Values from experiment

| composition | unit cell, experimental |
|---|---|
| Mg1.8Fe0.2SiO4 (olivine) | a = 10.26 Å, b = 6 Å, c = 4.77 Å |
| Ba3NiRuSbO9 (P63/mmc, powder, 6H-BaTiO3 type) | a = 5.786 Å, c = 14.232 Å |
| Cr2Te3 (P-31c, trigonal Cr2S3 type, 300 K) | a = 6.814 Å, c = 12.073 Å |
| Ag3.2Hg2.4SiSe6 (cubic δ-phase) | a = 10.711 Å |
| Pb5SO8 (monoclinic) | b = 11.662 Å |
| CsZnGdSe3 (orthorhombic, 153 K) | a = 4.168 Å, b = 15.765 Å, c = 11.009 Å |
| Fe0.0841Zn0.9159 (P63mc, powder, delta) | a = 12.795 Å, c = 57.26 Å |
| LuB6 (Pm-3m, CaB6 type) | a = 4.1 Å |
| Sr2CoNbO6 (I4/m, double perovskite) | a = 5.585 Å, c = 7.907 Å |
| Ba6Ni5O15 (R32) | a = 9.889 Å, c = 12.867 Å |
| Ti2AlNb (O, orthorhombic, approximate stoichiometry) | a = 6.09 Å |
| XeF3SbF6 (monoclinic) | a = 5.394 Å, b = 15.559 Å |
| Nd (hex, 298 K) | a = 3.66 Å |
| Li2Ga2GeS6 (orthorhombic) | a = 12.08 Å |
| NpBr3 (α, hexagonal) | a = 7.97 Å |
| Yb3C60 (Pa-3, sc) | a = 13.954 Å |
| LuRh1.2Sn4.0 (tetragonal phase II) | a = 13.693 Å |
| Al6N4O3 (12H) | a = 3.043 Å |
| Al3Ge2NiY3 (P-62m, ordered Fe2P-type variant) | a = 6.948 Å, c = 4.157 Å |
| CuS2 (Pa-3, cubic, synthesised at high pressure) | a = 5.79 Å |
| Rh0.50Re0.50 (P63/mmc, hcp, prepared in H2 at 600 C) | a = 2.733 Å, c = 4.364 Å |
| Ta6I15 (Im-3m) | a = 11.02 Å |
| CuAl6(PO4)4(OH)8(H2O)4 (turquois, triclinic) | a = 7.424 Å, b = 7.629 Å, c = 9.91 Å |
| TlBa2Ca4Cu5O13 (P4/mmm, 1245) | a = 3.85 Å, c = 22.3 Å |
| KMg4(PO4)3 (orthorhombic) | a = 16.361 Å, b = 9.562 Å, c = 6.171 Å |
| ZrSiS (P4/nmm, PbFCl type) | a = 3.55 Å, c = 8.07 Å |
| BaZrO3 (perovskite, cubic or pseudocubic cell, 299 K) | a = 4.193 Å |
| Pr2Fe14B | a = 8.84 Å, c = 12.29 Å |
| BaLi0.5Re0.5O3 (perovskite, pseudocubic subcell, cube root of volume per formula unit) | a = 4.059 Å |
| HgAl2Te4 (space group S4^2 or D2d^11) | c = 12.11 Å |
| Pd2Si (P321, Fe2P type) | a = 6.48 Å, c = 3.42 Å |
| Li2FeSiO4 (monoclinic P21) | a = 8.229 Å, b = 5.02 Å, c = 8.233 Å |